Reported measurements

[lab-measured] Ga0.34Al0.66As (Schottky barrier photoresponse, 300 K): smallest direct gap = 2.3 eV
[lab-measured] SnSe2 (P-3m1, CdI2 type, allowed direct transitions, optical absorption edge, 77 K): smallest direct gap = 1.97 eV
[lab-measured] Mg2Ge (77 K): smallest direct gap = 1.67 eV
[lab-measured] Si35C26N39 (band edge): smallest direct gap = 3.81 eV
[lab-measured] SrS (at X, 2 K): smallest direct gap = 4.83 eV
[lab-measured] TlInSe2 (I4/mcm, TlSe type, forbidden direct transition, extrapolated to zero pressure, optical absorption): smallest direct gap = 1.36 eV
[lab-measured] WS2 (A exciton transition energy, exciton binding not added, 300 K): smallest direct gap = 1.98 eV
[lab-measured] Ga0.15Al0.85As (composition approximate): smallest direct gap = 2.6 eV
[lab-measured] Cu2S (film, γ (chalcocite), transmission and reflection, 300 K): smallest direct gap = 1.7 eV
[lab-measured] Si (onset of direct optical absorption): smallest direct gap = 3.4 eV
[lab-measured] AlAs: smallest direct gap = 3.1 eV
[lab-measured] Al0.58Ga0.42As (film, band-edge photoluminescence peak energy, composition by AES, photoluminescence, 296 K): smallest direct gap = 2.16 eV
[lab-measured] In6Se7 (monoclinic, In6Te7 type): smallest direct gap = 0.86 eV
[lab-measured] Si (approximate): smallest direct gap = 3.4 eV
[lab-measured] GaSe (direct, at zone centre, n=1 exciton energy plus binding energy, excitonic reflection spectrum, 10 K): smallest direct gap = 2.13 eV
[lab-measured] Ga2O3 (C2/m, β, monoclinic): smallest direct gap = 4.76 eV